Values from experiment

Experiment gives Cu2CdSiTe4 a melting point of 923 K.

Experiments find that MnSiO3 (triclinic, incongruent) has a melting point of 1570 K.

Experiments find that NiO has a melting point of 2263 K.

Experiment gives Li2TiO3 (β) a melting point of 1820 K.

Experiment gives Dy (Im-3m, β, bcc) a melting point of 1682 K.

Experiments find that Sn (A5) has a melting point of 505 K.

Experiment gives GeS (incongruent) a melting point of 931 K.

Experiments find that AlN (hexagonal) has a melting point of 3273 K.

Experiment gives TiC (face-centered cubic, congruent maximum, at about 44 at.% C) a melting point of 3340 K.

Experiments find that Th3(AsO3)4 has a melting point of 1046 K.

Experiment gives W2C (P63/mmc, β, congruent, at about 30.2 at.% C) a melting point of 3058 K.

Experiments find that ZrC (face-centered cubic, congruent, maximum, at about 45 at.% C) has a melting point of 3693 K.

Experiments find that UB12 has a melting point of 2533 K.

Experiments find that MoO3 has a melting point of 1063 K.

Experiment gives N (solid) a melting point of 63.29 K.

Experiments find that PbI2 (layer lattice) has a melting point of 683 K.